In the laboratory, NaNO2 (Imm2, III, refinement without rotational motion, for Na-O, 423 K) shows a bond length of 2.499 Å.
According to lab measurements, NaCl (NaCl type, for Na-Cl) has a bond length of 2.81 Å.